Experimental results

| formula | unit cell, lab-measured |
|---|---|
| Mg2(PO4)(OH)(H2O)3 (kovdorskite, P21/a setting) | a = 10.35 Å, b = 12.9 Å, c = 4.73 Å |
| TlAs5S8 (bernardite) | a = 15.65 Å, b = 8.04 Å, c = 10.75 Å |